Experimental results

| formula | bulk modulus [GPa], lab-measured |
|---|---|
| TaC0.98 (polycrystal, 298 K) | 332 |
| Al2O3 | 242 |
| FeS2 (Pa-3, pyrite, derived from single-crystal elastic constants, 298 K) | 143.7 |
| AgBr (from single-crystal elastic constants, 298 K) | 40.6 |
| CaO | 120 |
| CoSb3 (Im-3, skutterudite) | 81 |
| AlPO4 (berlinite, isothermal, K' assumed 4) | 36 |
| InP | 72.47 |